Experiment gives Ba0.85Ca0.15Ti0.9Zr0.1O3 (ceramic, approximate, at morphotropic phase boundary) a piezoelectric coefficient d33 of 620 pC/N. Experiments find that Bi0.55Pb0.45Ni0.275Ti0.725O3 (ceramic) has a piezoelectric coefficient d33 of 293 pC/N.